{"formula": "SiO2 (amorphous, fused quartz, microwave frequencies)", "source": "experimental", "static permittivity": 3.78}